## Pd ((111) face, low coverage, for CO)
Lab-measured results
heat of adsorption: 142 kJ/mol

## Al2O3 (differential heat near zero coverage, from helium, chromatographic adsorbent, for C2H6)
Lab-measured results
heat of adsorption: 14.1 kJ/mol

## W ((211) face, initial heat, per H2 molecule, for H2)
Lab-measured results
heat of adsorption: 167 kJ/mol

## Ni (polycrystal, zero coverage limit, for CO2, 298 K)
Lab-measured results
heat of adsorption: 222 kJ/mol

## Pd (mean of four runs, localised adsorption model, hydrogen co-adsorbed, for At)
Lab-measured results
heat of adsorption: 158 kJ/mol

## Ni ((100) face, dissociative, differential heat at zero coverage, for O2, 300 K)
Lab-measured results
heat of adsorption: 550 kJ/mol

## Ge (for O2)
Lab-measured results
heat of adsorption: 553 kJ/mol

## Pt (dissociative, for O2)
Lab-measured results
heat of adsorption: 280 kJ/mol

## W (powder, initial heat, dissociative chemisorption, for N2, 673 to 1023 K)
Lab-measured results
heat of adsorption: 314 kJ/mol

## Cu ((311) face, initial heat, low coverage, for H2)
Lab-measured results
heat of adsorption: 39 kJ/mol

## Ru (powder, initial heat, surface possibly not fully clean, for H2)
Lab-measured results
heat of adsorption: 90 kJ/mol

## Cu (for C2H2)
Lab-measured results
heat of adsorption: 79.5 kJ/mol

## Rh ((111) face, fcc, initial or plateau value at low coverage, for H2)
Lab-measured results
heat of adsorption: 78 kJ/mol

## Rh (polycrystal, low coverage, for H2, 298 K)
Lab-measured results
heat of adsorption: 117 kJ/mol

## Pt ((110) face, low coverage, for CO)
Lab-measured results
heat of adsorption: 193 kJ/mol

## NaCl (second-law, tracer amounts, for PaCl5)
Lab-measured results
heat of adsorption: 126 kJ/mol